Measured properties

As measured, PbSe (film, sample D, for H, 294 to 369 K) is found to have an activation energy of diffusion of 0.36 eV.